Laboratory data

| composition | elastic constant C11 [GPa], measured |
|---|---|
| CuZn | 129.1 |
| KBr (293 K) | 34.5 |